Reported measurements

## LiGaO2 (eps33, unclamped, along Z)
Measured results
static permittivity: 8.78

## Y3Al5O12 (garnet, at 20.2 GHz, 289 K)
Measured results
static permittivity: 10.6

## KClO4 (at 2 MHz, 298 K)
Measured results
static permittivity: 5.9

## Y2O3 (film, rf-sputtered gate insulator, 140 C process)
Measured results
static permittivity: 14

## ZnTe
Measured results
static permittivity: 9.1

## SiO2 (quartz, at 1 kHz, in the basal plane, 293 K)
Measured results
static permittivity: 4.5

## ZnTe (F-43m, zincblende, approximate)
Measured results
static permittivity: 9

## CaMg(CO3)2 (R-3, dolomite, at radio frequencies, along c)
Measured results
static permittivity: 6.11

## BaTiO3 (tetragonal, constant stress, engineered domains, domain size 6 um, along [111], 298 K)
Measured results
static permittivity: 2679

## Ca0.2Sr0.8SiO3 (ceramic, at microwave frequency)
Measured results
static permittivity: 6.62

## AlN (P63mc, film, wurtzite, along c)
Measured results
static permittivity: 10.5

## GaAs0.65Sb0.35 (film, 77 K)
Measured results
static permittivity: 12.1

## KTaO3 (at 3 GHz, 297 K)
Measured results
static permittivity: 238

## Pb0.4Ca0.6Fe0.475Nb0.475Sn0.05O3 (ceramic, at microwave frequency)
Measured results
static permittivity: 78

## MgO (ceramic, at MHz frequency)
Measured results
static permittivity: 8.9

## NdGaO3 (ceramic, microwave frequency)
Measured results
static permittivity: 22

## NH4H2PO4 (constant stress, along c)
Measured results
static permittivity: 15

## Pb(Zr0.53Ti0.47)O3 (ceramic, poled, doped with 0.5 wt% Nb2O5, 6% porosity)
Measured results
static permittivity: 1070

## Sr2Nb2O7 (ceramic, at 7 GHz)
Measured results
static permittivity: 52

## MgO (low frequency)
Measured results
static permittivity: 9.7

## LaMnO3
Measured results
static permittivity: 16

## SiO2 (amorphous, fused silica, at 0.2-0.8 THz)
Measured results
static permittivity: 3.8

## BaTiO3 (tetragonal perovskite, single-domain, constant stress, along c, 298 K)
Measured results
static permittivity: 200

## KNbO3 (mm2, eps11, unclamped, along a)
Measured results
static permittivity: 154

## Pr0.5Gd0.5TiNbO6 (ceramic, microwave frequency)
Measured results
static permittivity: 45.9

## LiGaO2 (clamped, eps33, along c)
Measured results
static permittivity: 8.3

## AgNb0.25Ta0.75O3 (ceramic, at 2.6 GHz)
Measured results
static permittivity: 295

## SiO2 (amorphous, film, at 100 kHz, deposited at 400 C from SiH4 + O2, 298 K)
Measured results
static permittivity: 4.52

## CuSO4(H2O)5 (293 K)
Measured results
static permittivity: 7.8

## Sr2GaSbO6 (tetragonal, at 1 MHz)
Measured results
static permittivity: 12.7

## Zn(NH4)2(SO4)2(H2O)6 (along a)
Measured results
static permittivity: 7.56

## SrTiO3 (cubic, 298 K)
Measured results
static permittivity: 320